Measured properties

composition, source, standard entropy [J/(mol K)]
Ca, experimental, 43.07
"Na2O (α, 298 K)", experimental, 75.1
Th (298 K), experimental, 53.42
Fe2O3(H2O) (298 K), experimental, 118.8
FeCl3 (298 K), experimental, 142.34
Sr (298 K), experimental, 54.4
"GeS (orthorhombic, 298 K)", experimental, 66
"BiOCl (tetragonal, 298 K)", experimental, 102.5
CoI2 (298 K), experimental, 153.2
"Fe3O4 (Fd-3m, magnetite, 298.15 K)", experimental, 146.14
K2SiF6 (cubic), experimental, 236
Na2CO3 (298 K), experimental, 134.9
Na2B8O13 (298 K), experimental, 276.1
CoSO4(H2O)7 (298 K), experimental, 406
"CaSO4 (orthorhombic, 298 K)", experimental, 106.7
CdTe (298 K), experimental, 93.1
Ag3Sb (298 K), experimental, 171.5
HgO (298 K), experimental, 71.335
NaBr (298.15 K), experimental, 85.8
SnSe (298 K), experimental, 86.2
"Cs2SO4 (Pnma, II, 298.15 K)", experimental, 211.88
"Cr2O3 (hexagonal, 298 K)", experimental, 81.2
AlH3 (298 K), experimental, 30
"KCl (Fm-3m, sylvite, 298 K)", experimental, 82.59
Ag (298 K), experimental, 42.55
"SiO2 (amorphous, 298 K)", experimental, 46.86
Ni (298 K), experimental, 29.71
HgSe, experimental, 94.14
W (298 K), experimental, 33.45
"K2SO4 (Pnma, arcanite, orthorhombic, 298 K)", experimental, 175.7
AlSb (298 K), experimental, 65
Hg2Cl2 (298 K), experimental, 191.7